Reported measurements

Researchers measured Ga2O (298 K) and found that its formation enthalpy is -84 kcal/mol. Researchers measured SnSe (298 K) and found that its formation enthalpy is -22 kcal/mol. When Ta2C (derived from high-temperature evaporation data with a simple interstitial solution model, 298 K) is measured, the formation enthalpy is -53 kcal/mol. Researchers measured Ce2O3 (P-3m1, La2O3 type, 298 K) and found that its formation enthalpy is -435 kcal/mol. When NaI (Fm-3m, NaCl structure, 298 K) is measured, the formation enthalpy is -69 kcal/mol. Researchers measured CuSe (A, 298 K) and found that its formation enthalpy is -10 kcal/mol. Researchers measured CaSO4(H2O)0.5 (bassanite, α) and found that its formation enthalpy is -377 kcal/mol. Researchers measured Ni(IO3)2 (298 K) and found that its formation enthalpy is -117 kcal/mol. When PbBr2 is measured, the formation enthalpy is -66 kcal/mol. Researchers measured Cr2Al11 (298 K) and found that its formation enthalpy is -40 kcal/mol. When N2H5SCN (298 K) is measured, the formation enthalpy is 9.2 kcal/mol. Researchers measured CoSi (P213, FeSi type) and found that its formation enthalpy is -24 kcal/mol. When RhHg4.63 is measured, the formation enthalpy is -25 kcal/mol. Researchers measured ZnSe (298 K) and found that its formation enthalpy is -38 kcal/mol. Researchers measured KNH2 (298 K) and found that its formation enthalpy is -28 kcal/mol. When FePO4 (heterosite) is measured, the formation enthalpy is -300 kcal/mol.